Experimental results

| formula | formation enthalpy [kJ/mol], lab-measured |
|---|---|
| Hg2Br2 (298 K) | -206.9 |
| K2SeO4 (derived from Gibbs energy of dissolution and entropy, 298.15 K) | -1112.5 |
| TlBr (cubic, 298 K) | -172.7 |
| KMg3AlSi3O10F2 (fluorphlogopite, ordered, 298.15 K) | -6375.5 |
| NH4NO3 (IV, 298 K) | -365.56 |
| TaFe2 (hexagonal, 298 K) | -57.7 |
| CaCl2(H2O) (298 K) | -1111 |
| Cs2S (298 K) | -339.7 |
| FeO1.10 (298 K) | -292.66 |
| PbTe | -70.71 |
| CaCl2 (standard enthalpy, from Born-Haber cycle data) | -795 |
| GeP (relative to white phosphorus, 298 K) | -27.2 |
| BaSO4 | -1423 |
| FeF2 (P42/mnm, rutile type, 298 K) | -705.8 |
| CrN (298.15 K) | -117.15 |
| BaCl2 (α, 298 K) | -859 |